Reported measurements

## Mg (hexagonal, adiabatic, 298 K)
Experimental results
elastic constant C11: 59.74 GPa

## MgSO4(H2O)7 (orthorhombic, 298 K)
Experimental results
elastic constant C11: 32.5 GPa

## U (α, adiabatic, 298 K)
Experimental results
elastic constant C11: 214.74 GPa

## RbBr
Experimental results
elastic constant C11: 31.85 GPa

## Fe0.943O (298 K)
Experimental results
elastic constant C11: 218.4 GPa

## ZnO (P63mc, film, wurtzite, film on Si substrate)
Experimental results
elastic constant C11: 206 GPa

## PbMoO4 (tetragonal, 293 K)
Experimental results
elastic constant C11: 108 GPa

## LiTaO3
Experimental results
elastic constant C11: 230 GPa

## CdS (greenockite, constant electric field, 298 K)
Experimental results
elastic constant C11: 83.1 GPa

## RbI (cubic, 300 K)
Experimental results
elastic constant C11: 25.56 GPa

## S (α-S)
Experimental results
elastic constant C11: 14.22 GPa

## Ag (cubic, adiabatic, 298 K)
Experimental results
elastic constant C11: 122 GPa

## Ag (Fm-3m, fcc, 600 K)
Experimental results
elastic constant C11: 113.5 GPa

## NaI (Fm-3m, NaCl structure, adiabatic, 298 K)
Experimental results
elastic constant C11: 30.25 GPa

## CaF2 (Fm-3m, fluorite, 77 K)
Experimental results
elastic constant C11: 170.96 GPa

## Au
Experimental results
elastic constant C11: 196 GPa

## LiTaO3
Experimental results
elastic constant C11: 232.8 GPa

## LiTaO3 (constant field, 298 K)
Experimental results
elastic constant C11: 233 GPa

## NaCl (Fm-3m, rock salt)
Experimental results
elastic constant C11: 46.41 GPa

## RbF (300 K)
Experimental results
elastic constant C11: 55.25 GPa

## SiO2 (α-cristobalite)
Experimental results
elastic constant C11: 59 GPa

## NH4H2PO4 (tetragonal paraelectric, 293 K)
Experimental results
elastic constant C11: 67.6 GPa

## Fe2SiO4 (fayalite (olivine), adiabatic, recommended from several dynamic techniques, 298 K)
Experimental results
elastic constant C11: 266 GPa

## KBr (293 K)
Experimental results
elastic constant C11: 34.6 GPa

## Pb (Fm-3m, fcc, 501 K)
Experimental results
elastic constant C11: 44.66 GPa

## Nb
Experimental results
elastic constant C11: 242 GPa

## Mg2Pb (Fm-3m)
Experimental results
elastic constant C11: 71.7 GPa

## InSb (F-43m, zincblende, adiabatic, 298 K)
Experimental results
elastic constant C11: 67 GPa

## Tb (hexagonal, 298 K)
Experimental results
elastic constant C11: 69.2 GPa

## KBr (adiabatic, 298 K)
Experimental results
elastic constant C11: 35 GPa

## NaCl (extrapolated to 0 K, 0 K)
Experimental results
elastic constant C11: 57.33 GPa

## NH4Br (solid, 240 K)
Experimental results
elastic constant C11: 33.19 GPa